Laboratory data

formula & method & Seebeck coefficient [μV/K] \\
\hline
Ag (173 K) & experiment & 1.02 \\
Bi (averaged over 0 to 100 C, 273 to 373 K) & experiment & -79 \\
Gd (100 K) & experiment & -4.6 \\
Cu3TbTe3 (P-3, 2e+20 carriers per cm³, trigonal) & experiment & 225 \\